Measurements on Cu2O (298 K) yield a standard entropy of 22 cal/(mol K).
Measurements on NaIO3(H2O) (298 K) yield a standard entropy of 39 cal/(mol K).